Experimental results

ZrO2 (cubic, 3d5/2, for Zr) | lab-measured | core-level binding energy 182 eV
CeO2 (3d5/2, Ce(IV) signal, relative to vacuum level, for Ce) | lab-measured | core-level binding energy 905.8 eV
PbO (film, 4f7/2, oxide layer in junction, for Pb) | lab-measured | core-level binding energy 138.2 eV
C3N4 (powder, graphitic, 1s, for N) | lab-measured | core-level binding energy 398.8 eV